SiC (P63mc, carborundum III (B5)) was studied experimentally, and its unit cell equals a = 3.101 Å, c = 10.11 Å.

Fe17Pr2 (R-3m, Th2Zn17 type) was studied experimentally, and its unit cell equals a = 8.58 Å, c = 12.47 Å.

PbO2 (P42/mnm, rutile) was studied experimentally, and its unit cell equals a = 4.958 Å, c = 3.388 Å.

As measured, Cu3As (β-domeykite, hexagonal) is found to have a unit cell of c = 7.33 Å.